Experimental results

formula, source, thermal conductivity [W/(m K)]
"KF (at either 0 C or 20 C, 273 to 293 K)", lab-measured, 7.1
"Si0.95Ge0.05 (B-doped, p-type, 1080 K)", lab-measured, 7.4
"NaCl (rock-salt, 195 K)", lab-measured, 10
Gd, lab-measured, 9.1
"Al (99.75% Al, 293 K)", lab-measured, 229
"Ag (99.999% pure, annealed, 300 K)", lab-measured, 410
B4C (773 K), lab-measured, 19
"Ho (P63/mmc, hcp, 298 K)", lab-measured, 16
Au, lab-measured, 316
"KZnF3 (cubic perovskite, Cr3+-doped laser crystal, 298 K)", lab-measured, 6
"Au (highest-purity specimen, 100 K)", lab-measured, 345
"Al6Si2O13 (mullite, along c, 298 K)", lab-measured, 8
"Na (high purity, 100 K)", lab-measured, 130
KCl (300 K), lab-measured, 6.4
"Mg2Al4Si5O18 (ceramic, cordierite, commercial substrate)", lab-measured, 5
MgO (1273 K), lab-measured, 8.4